## SiC (R3m, 15R, acceptor, third cubic site, for Ga)
Measured results
defect level above the valence band: 320 meV

## GaN (acceptor, Ga site (A-band), for Zn, 4.2 K)
Measured results
defect level above the valence band: 370 meV